Experimental results

formula	Vickers hardness (measured) [kgf/mm²]
Mo0.966W0.034 (186 K)	277
Al2O3 (ceramic, 500 g load, commercial cutting grade)	1700
Mo2C ((0001) face, 100 g load, 298 K)	1640
Nb0.8W0.2 (arc-cast)	410
CaCO3 (R-3c, calcite)	140
Mo (bcc, 100 g load)	172
Nb0.1Mo0.9 (polycrystal, HV 10, sintered, rolled, annealed 1700 °C 45 min)	235
Pd	40
Nb0.5W0.5 (arc-cast)	480
ThSiO4 (P21/c, huttonite (monazite group), 150 g load, natural mineral)	318
Ag (Fm-3m, fcc, high purity, hydrogen annealed at 650 C)	25
Ti0.8Nb0.2 (annealed and quenched, read from smoothed curve)	150
Cu5FeS4 (bornite)	100
LiNbO3	450
NaCl (rock salt)	14
CrN (Fm-3m, NaCl type)	1093